Laboratory data

[measured] NiSi2 (film, approximate, metal on polysilicon, annealed 900 C): resistivity = 50 μΩ cm
[measured] Co (298 K): resistivity = 5.9 μΩ cm
[measured] Cu0.140Ni0.860 (polycrystal, 400 K): resistivity = 31 μΩ cm
[measured] Ag (77 K): resistivity = 0.3 μΩ cm